Reported measurements

| compound | refractive index, experimental |
|---|---|
| BeAl2O4 (Pnma, at 589 nm, chrysoberyl, Cr-doped, least principal value) | 1.746 |
| Si (approximate, infrared) | 3.4 |